Laboratory data

| composition | refractive index, measured |
|---|---|
| Sb2S3 (Pnma, at 760 nm, stibnite, greatest principal value) | 4.303 |